Measurements on Mg2SiO4 (forsterite, along b, 100 K) yield a linear thermal expansion coefficient of 3.3 10⁻⁶/K.